Reported measurements

Experiments find that Yb0.05Y0.95AlO3 (along a, 298 K) has a thermal conductivity of 7.1 W/(m K). Experiments find that SiO2 (amorphous, fused silica, 204 K) has a thermal conductivity of 1.1186 W/(m K). Experiment gives SiC (beta, CVD, 298 K) a thermal conductivity of 198 W/(m K). Experiment gives YB4 (ceramic, pressed and sintered, 22-30% porosity, converted to zero porosity, 298 K) a thermal conductivity of 29.16 W/(m K).